Experimental results

| compound | electron mass [m_e], measured |
|---|---|
| CdSe (bare mass, polaron effect removed, B parallel to c, in the basal plane) | 0.118 |
| Si (density-of-states, single valley, derived from measured masses) | 0.33 |
| Cu2O (Pn-3m, cuprite, after polaron correction) | 0.93 |
| GaAs (bulk, approximate value) | 0.065 |
| PbTe (n-type, heavy cyclotron mass for B along <111>, at 224 meV photon energy (about 217 T), raised by non-parabolicity, 7 to 19 K) | 0.112 |
| Cd3(As0.8P0.2)2 (1.6e+18 carriers per cm³, density-of-states, at the Fermi level, not band bottom, 300 K) | 0.046 |
| GaSb | 0.044 |
| GaAs (band-edge curvature mass, Γ valley) | 0.067 |
| CdTe (F-43m, zincblende, 300 K) | 0.11 |
| Cd3As2 (amorphous, film, 7.1e+18 carriers per cm³, cyclotron mass, low temperature) | 0.101 |
| CsI (Pm-3m, CsCl type, polaron mass) | 0.96 |
| HgSe | 0.05 |
| GaAs (Gamma minimum) | 0.07 |
| KCl (polaron mass, low temperature) | 0.922 |
| Hg0.78Cd0.22Te | 0.006 |
| CdS (density-of-states) | 0.165 |
| InAs (optical value) | 0.027 |
| InSb (bare band-edge mass, polaron effect removed, near room temperature, 298 K) | 0.0121 |
| CdS (in the basal plane) | 0.21 |
| ZnS | 0.2 |
| Cd3As2 (tetragonal) | 0.04 |
| GaAs (rounded value) | 0.07 |
| InAs (F-43m, zincblende, 80 K) | 0.023 |
| ZnO (bare mass, magnetic field perpendicular to c) | 0.24 |
| GaSb (at Γ) | 0.045 |
| InN (Γ conduction band minimum) | 0.07 |
| GaSb (average weighted mass) | 0.042 |
| PbS | 0.1 |
| GaP (n-type, cyclotron mass, B along [110]) | 0.35 |
| Si (from low-temperature measurements, transverse) | 0.19 |
| Cd3As2 (I41cd, α, tetragonal, density-of-states) | 0.046 |
| InP (conduction band minimum at k=0) | 0.077 |